Measured properties

Sr2IrO4 (I41/acd, layered perovskite, approximate, canted antiferromagnet) was studied experimentally, and its Néel temperature equals 240 K.
La2CuO4 (approximate, undoped) was studied experimentally, and its Néel temperature equals 330 K.
NaFeAs was studied experimentally, and its Néel temperature equals 41 K.
Fe0.26NbSe2 was studied experimentally, and its Néel temperature equals 120 K.
GdP was studied experimentally, and its Néel temperature equals 15 K.
Li2Mn2(MoO4)3 was studied experimentally, and its Néel temperature equals 1.4 K.
CrAu4 was studied experimentally, and its Néel temperature equals 380 K.
As measured, AuMn (tetragonal) is found to have a Néel temperature of 513 K.
As measured, Tb0.635Y0.365Sb is found to have a Néel temperature of 8.8 K.
As measured, Au2Mn (approximate value) is found to have a Néel temperature of 360 K.
Dy (helical antiferromagnetic below this) was studied experimentally, and its Néel temperature equals 179 K.
As measured, CsNiF3 (P63/mmc, hexagonal, at 1 kOe, H perpendicular to c) is found to have a Néel temperature of 2.61 K.
As measured, HoFeO3 (orthoferrite) is found to have a Néel temperature of 639 K.
As measured, Cu(H2O)5SeO4 (3D interchain ordering of antiferromagnetic chains) is found to have a Néel temperature of 0.045 K.
Lu2Fe17 (P63/mmc, hexagonal, onset of incommensurate helimagnetic order) was studied experimentally, and its Néel temperature equals 275 K.
NpAs2 was studied experimentally, and its Néel temperature equals 52 K.
As measured, EuPt4Ge12 (highest of several magnetic transitions) is found to have a Néel temperature of 1.78 K.
U(Co0.75Ni0.25)2Ge2 (P4/nmm, CaBe2Ge2 type) was studied experimentally, and its Néel temperature equals 19 K.
SrMn3P4O14 (powder, incommensurate order below TN1; second transition at 1.75 K) was studied experimentally, and its Néel temperature equals 2.2 K.
Ce2Ni3Ge5 (upper of two successive magnetic transitions) was studied experimentally, and its Néel temperature equals 4.8 K.
LiFeO2 (tetragonal, approximate) was studied experimentally, and its Néel temperature equals 315 K.
Gd2O3 was studied experimentally, and its Néel temperature equals 1.5 K.
As measured, Nd0.9Ca0.1Fe0.9Sn0.1O3 (ceramic, distorted perovskite) is found to have a Néel temperature of 615 K.
As measured, GdVO4 (from critical power-law fit) is found to have a Néel temperature of 2.427 K.
LiCu2O2 (lower transition, AF1 to AF2 phase) was studied experimentally, and its Néel temperature equals 23 K.
As measured, LaFeO3 (orthoferrite) is found to have a Néel temperature of 740 K.
LiFeSO4F (tavorite) was studied experimentally, and its Néel temperature equals 25 K.
As measured, Sm (α-rhombohedral, cubic sites order) is found to have a Néel temperature of 13.8 K.
UPt3 (very weak order, possibly from crystalline imperfections) was studied experimentally, and its Néel temperature equals 5 K.
As measured, Fe2O3 (R-3c, haematite) is found to have a Néel temperature of 965 K.
GdBa2Cu3O7 (Gd sublattice ordering) was studied experimentally, and its Néel temperature equals 2.22 K.
As measured, CoO (face-centered cubic) is found to have a Néel temperature of 293 K.